| Material | Energy gap (eV) |
|---|---|
| Pb₂As₂S₅ | 1.64 |
| RhAsS | 1.2 |